Experimental results

formula & method & density [g/cm³] \\
\hline
GdCl3 (hexagonal, 273 K) & experiment & 4.5 \\
KFeSi3O8 (C2/m, Fe-sanidine, 298 K) & experiment & 2.7 \\
Pb14As6S23 (P21/m, jordanite, measured density) & experiment & 6.4 \\
Na2SO4(H2O)10 (293 K) & experiment & 1.5 \\
Rb3BiBr6 & experiment & 4.2 \\
CoK3(NO2)6(H2O)1.5 (cubic crystals) & experiment & 2.6 \\
Tb (α, 298 K) & experiment & 8.3 \\
CeVO4 (kusuite, tetragonal) & experiment & 4.8 \\